Experimental results

GaAs (rounded to two digits, heavy holes, 298 K) by measurement -> hole mass 0.5 m_e
Si (heavy holes) by measurement -> hole mass 0.46 m_e
GaAs (heavy holes) by measurement -> hole mass 0.43 m_e
Sn (α, zero-gap semiconductor, inverted bands, light holes) by measurement -> hole mass 0.058 m_e
InSb (light holes, 4 K) by measurement -> hole mass 0.0149 m_e
GaP (heavy holes) by measurement -> hole mass 0.5 m_e
GaAs (F-43m, zincblende) by measurement -> hole mass 0.45 m_e
Bi2Te3 (R-3m, pocket principal axis m3) by measurement -> hole mass 0.086 m_e
ZnS (F-43m, zincblende, 300 K) by measurement -> hole mass 0.59 m_e
Si (single scalar value) by measurement -> hole mass 0.5 m_e
Si (heavy holes) by measurement -> hole mass 0.49 m_e
GaSb (heavy holes) by measurement -> hole mass 0.31 m_e
GaAs (single effective value) by measurement -> hole mass 0.47 m_e
InAs (heavy holes, 300 K) by measurement -> hole mass 0.41 m_e
GaAs (light holes, 300 K) by measurement -> hole mass 0.088 m_e
In0.53Ga0.47As (parallel to [001], heavy holes) by measurement -> hole mass 0.465 m_e